Reported measurements

formula & method & magnetic order \\
\hline
CrOCl (Pmmn) & experiment & antiferromagnetic \\
Fe2O3 (α, haematite, slightly canted sublattices, weak ferromagnet) & experiment & antiferromagnetic \\
Y0.997Gd0.003Ba2Cu3O6.02 (powder, order of the Cu-O layers) & experiment & antiferromagnetic \\
Au3Mn (atomically ordered) & experiment & antiferromagnetic \\
NiF2 (P42/mnm, rutile, with weak ferromagnetism, spins perpendicular to tetragonal axis) & experiment & antiferromagnetic \\
La0.67Ba0.33Mn0.95Ti0.05O3 (film, tetragonal perovskite, 97 nm epitaxial film strained on SrTiO3(001)) & experiment & ferromagnetic \\
USb0.9Te0.1 (++- sequence, k=2/3) & experiment & ferrimagnetic \\
YCo3 (amorphous, film, collinear, nominal composition, 4.2 K) & experiment & ferromagnetic \\
Co3B (orthorhombic) & experiment & ferromagnetic \\
NdPt4Ge12 (filled skutterudite) & experiment & antiferromagnetic \\
GdPt2 (cubic Laves) & experiment & ferromagnetic \\
U3Rh4Ge13 & experiment & antiferromagnetic \\
Er (below 19.6 K) & experiment & ferromagnetic \\
Co3V2O8 (orthorhombic) & experiment & ferromagnetic \\
Fe2O3 (α, rhombohedral, canted sublattices) & experiment & antiferromagnetic \\
Eu8Ga16Ge30 (I-43m, type-VIII clathrate) & experiment & ferromagnetic \\
U(Ni0.75Cu0.25)2Ge2 (I4/mmm, ThCr2Si2 type) & experiment & antiferromagnetic \\
YbCu3Fe4O12 (Pn-3, A-site-ordered quadruple perovskite) & experiment & ferrimagnetic \\
Ce(Pt0.9Pd0.1)6Al3 (polycrystal) & experiment & antiferromagnetic \\
YBa2Cu3O6.15 & experiment & antiferromagnetic \\
CeIn3 (bulk) & experiment & antiferromagnetic \\
FeNb3S6 (Fe1/3NbS2, ordered Fe intercalated in 2s-NbS2) & experiment & antiferromagnetic \\
EuMnBi2 & experiment & antiferromagnetic \\
MnB (orthorhombic) & experiment & ferromagnetic \\